Table 4. Bandgap of some solids
Material	$E_g$ (eV)
GeBi4Te7	0.21
K10Zn4Ge4S17	3.34